## HoAs (Fm-3m, NaCl type)
Experimental results
magnetic order: antiferromagnetic

## ZnMnF6 (R-3, LiSbF6 type)
Experimental results
magnetic order: ferromagnetic